formula	piezoelectric coefficient d15 (lab-measured) [pC/N]
CdSe (hexagonal)	-10.5
SrBi2Nb1.9V0.1O9 (ceramic, hot-forged, grain-oriented, poled)	24.8
BaTiO3 (tetragonal, single-domain)	564
(Pb(Zn0.3333Nb0.6667)O3)0.92(PbTiO3)0.08 (poled along pseudocubic [001])	159
Pb0.988(Ti0.48Zr0.52)0.976Nb0.024O3 (ceramic)	584
ZnS (P63mc, wurtzite)	-2.8
Ba2NaNb5O15 (orthorhombic, 296 K)	42
Bi2ZnB2O7 (orthorhombic, 298 K)	1.4
BaTiO3 (ceramic, perovskite, poled ceramic, sample I, 298 K)	270